Reported measurements

In the laboratory, Fe2SiO4 (isotropic average, 500 K) shows a shear modulus of 48.8 GPa.